Values from experiment

As measured, UPt3 (P63/mmc) is found to have a unit cell of a = 5.75 Å, c = 4.89 Å.
As measured, CeNi2 (Fd-3m, C15) is found to have a unit cell of a = 7.21 Å.
Ba(Sc0.5Pa0.5)O3 (Fm-3m, (NH4)3FeF6 type ordered perovskite) was studied experimentally, and its unit cell equals a = 8.55 Å.
EuF3 (powder, YF3 type) was studied experimentally, and its unit cell equals a = 6.62 Å, b = 7.02 Å, c = 4.4 Å.
As measured, DyBa2Cu3O6.98 (orthorhombic, 10 K) is found to have a unit cell of a = 3.82 Å, b = 3.88 Å, c = 11.65 Å.
CuN6 (orthorhombic, 298 K) was studied experimentally, and its unit cell equals a = 13.48 Å, b = 3.08 Å, c = 9.08 Å.
As measured, KCuF3 (I4/mcm, tetragonal distorted perovskite, 78 K) is found to have a unit cell of a = 5.83 Å, c = 7.82 Å.
MgPb2TeO6 (cubic, 220 K) was studied experimentally, and its unit cell equals a = 7.98 Å.